Measured properties

formula	magnetic order (experimental)
TbPd3S4 (propagation vector (1,0,0))	antiferromagnetic
Pr	antiferromagnetic